Values from experiment

Experiment gives CdTiO3 (R-3, polycrystal, ilmenite structure) a transverse speed of sound of 3.23 km/s.
Experiment gives KCoF3 (Pm-3m, cubic perovskite, isotropic Hill average of measured single-crystal elastic constants, 298 K) a transverse speed of sound of 3.108 km/s.
Experiments find that Na0.76Ca0.24Al1.24Si2.76O8 (plagioclase, displacement along [001], along [100]) has a transverse speed of sound of 3.35 km/s.
Experiment gives Co (hexagonal, polarised along [010], along [100], 293 K) a transverse speed of sound of 2.84 km/s.